compound & method & hyperfine field [kOe] \\
\hline
La2CuO4 (63Cu, approximate, oxygen content slightly off stoichiometry, for Cu) & experiment & 80 \\
Ni (Cu impurity in Ni host, approximate, for Cu, 1.4 K) & experiment & 46 \\
Co (for Co) & experiment & 211 \\
Fe3O4 (film, magnetite, lower-field sextet, laser-treated steel surface A1, for Fe, 298 K) & experiment & 458 \\
Fe0.875S (monoclinic pyrrhotite, site with 28% of Fe, for Fe, 298 K) & experiment & 227 \\
Fe (at dilute impurity nuclei in magnetically saturated iron, for Sc, 0.05 K) & experiment & 100 \\
Mn0.2Zn0.8Fe2O4 (B site, fitted pattern 1, in 50 kOe applied field, for Fe, 15 K) & experiment & 507 \\
FeBr2 (for Fe, 4.2 K) & experiment & 28 \\
Fe0.99Os0.01 (for Os, 4.2 K) & experiment & 1100 \\
CeRhIn5 (In(1) site, zero applied field, antiferromagnetically ordered state, for In) & experiment & 1.6 \\
FeN0.116 (martensite, Fe site, 3rd neighbour of N, for Fe, 80 K) & experiment & 370 \\
MnGeO3 (R-3, ilmenite, Fe2+ dopant in host, for Fe, 4.2 K) & experiment & 100 \\
Fe3Al (Fe(I) site, ordered, for Fe, 300 K) & experiment & 229 \\
Ni (dilute Fe solute in Ni host, for Fe, 0 K) & experiment & 280 \\
Fe (α, α-Fe component in 100C6 steel matrix, for Fe) & experiment & 331 \\
Ni0.98Co0.02 (powder, for Co, 298 K) & experiment & 111 \\